Values from experiment

In the laboratory, Y2C3 (medium-Tc phase, high-purity sample) shows a superconducting temperature of 13.9 K.
In the laboratory, MgCNi3 (Pm-3m, perovskite) shows a superconducting temperature of 8 K.
In the laboratory, La1.9Ba0.1Cu0.95Ag0.05O4 (onset, oxygen content 4-y) shows a superconducting temperature of 34 K.
According to lab measurements, PdTe2 (approximate value) has a superconducting temperature of 2 K.
According to lab measurements, Hg0.9Mo0.1Ba2CuO4.2 has a superconducting temperature of 68 K.
In the laboratory, Au2Bi shows a superconducting temperature of 1.84 K.
In the laboratory, PtTa shows a superconducting temperature of 1 K.
In the laboratory, UPd2Al3 shows a superconducting temperature of 1.82 K.